Values from experiment

Task: give the experimental result for Si (acceptor, substitutional, for Al).
Answer: defect level above the valence band 0.069 eV

Task: give the experimental result for GaP (acceptor, on P site, for Si).
Answer: defect level above the valence band 0.2 eV

Q: What defect level above the valence band has been measured for Si (acceptor, for Cu)?
A: 0.53 eV.

Task: give the experimental result for GaAs (double donor, EL2, for As antisite).
Answer: defect level above the valence band 0.5 eV

Task: give the experimental result for InSb (acceptor, lower of two levels, for Ag).
Answer: defect level above the valence band 0.023 eV

Task: give the experimental result for Ge (acceptor, second level (Zn--), for Zn).
Answer: defect level above the valence band 0.09 eV

Task: give the experimental result for SiC (P63mc, 6H, acceptor, for Be).
Answer: defect level above the valence band 0.6 eV

Q: What defect level above the valence band has been measured for Ag0.18Cu0.82InSe2 (film, near-conduction-band trap, attributed to divacancy, optical threshold, for Se-Cu divacancy)?
A: 0.87 eV.